Laboratory data

LiIO3 (point group 6, thickness shear, piezoelectrically stiffened, along a) | measured | transverse speed of sound 2520 m/s
Cd3P2 (polycrystal) | measured | transverse speed of sound 2002 m/s